Experimental results

According to lab measurements, PbS (Fm-3m, rocksalt (B1)) has a bulk modulus of 62.8 GPa.
According to lab measurements, Zn (293 K) has a bulk modulus of 72 GPa.